Values from experiment

Experiments find that LuRh4B4 (approximate) has a superconducting temperature of 12 K. Experiment gives Pb4Pt (tetragonal, related to C16) a superconducting temperature of 2.8 K. Experiment gives InMo6Se8 (R-3, Mo6PbS8 type) a superconducting temperature of 8.1 K. Experiment gives HgBa2CaCu2O6 (film, Hg-1212, unspecified oxygen excess, c-axis oriented film on SrTiO3) a superconducting temperature of 120 K. Experiments find that MoN (hexagonal) has a superconducting temperature of 12 K. Experiment gives Be (film, disordered ultrathin film about 1.5-2 nm thick, sheet resistance 2600 ohm, deposited at 84 K) a superconducting temperature of 0.33 K. Experiments find that Nb3Ge (Pm-3n, A15, neutron irradiated to 6.5e19 n/cm2, mostly amorphized) has a superconducting temperature of 3.4 K. Experiments find that Mo3Ru has a superconducting temperature of 11 K. Experiment gives ScGe2 (Cmcm, ZrSi2 type, oC12) a superconducting temperature of 1.3 K. Experiment gives La1.85Ba0.15CuO4 (onset, slightly oxygen deficient) a superconducting temperature of 32 K. Experiment gives Y0.12Sm0.08Eu0.26Dy0.18Ho0.36Ba2Cu3O7 (film, pulsed laser deposited, oxygen content 7-δ) a superconducting temperature of 90 K. Experiments find that YBa2Cu3O7 (film, (110)-oriented film, zero resistance) has a superconducting temperature of 88 K. Experiments find that Mo2N (cubic, onset, approximate) has a superconducting temperature of 7.8 K. Experiment gives Al (zero magnetic field) a superconducting temperature of 1.2 K. Experiment gives CeIrIn5 (tetragonal, bulk, from specific heat) a superconducting temperature of 0.4 K. Experiment gives Nb0.9617O0.0383 (3.83 at.% interstitial O, quenched from 1000 C) a superconducting temperature of 5.8 K. Experiment gives Li4Mo6S8 (Chevrel phase) a superconducting temperature of 4.4 K. Experiments find that MoC (Fm-3m, NaCl type, metastable, splat-cooled) has a superconducting temperature of 14 K. Experiment gives Y0.8Gd0.2Ba1.9Sr0.1Cu3O6.69 (ceramic, orthorhombic, sintered in air then oxygen, slow air cooling) a superconducting temperature of 86 K. Experiment gives AuZn3 (primitive cubic) a superconducting temperature of 1.2 K. Experiments find that Ba0.625K0.375BiO3 has a superconducting temperature of 30 K. Experiments find that Rh4Sc5Si10 (tP38) has a superconducting temperature of 8.5 K. Experiment gives HoBa2Cu4O8 (Cmmm, 124, maximum Tc) a superconducting temperature of 80 K. Experiments find that Bi2Sr2Ca2Cu3O10 (I4/mmm, Bi-2223, zero resistance) has a superconducting temperature of 110 K. Experiment gives Bi2Sr2CaCu2O8 (low-Tc phase (2212)) a superconducting temperature of 85 K. Experiment gives In (fct) a superconducting temperature of 3.4 K. Experiment gives Mo (Im-3m, A2) a superconducting temperature of 0.92 K. Experiment gives RhBi4 a superconducting temperature of 3.4 K. Experiment gives Hg0.7Pb0.3Ba2Ca2Cu3O8 (P4/mmm, tetragonal) a superconducting temperature of 130 K. Experiments find that FeSe (undoped, bulk-like) has a superconducting temperature of 8 K. Experiment gives Ba0.7K0.3BiO3 a superconducting temperature of 27 K. Experiments find that PdSi has a superconducting temperature of 0.93 K.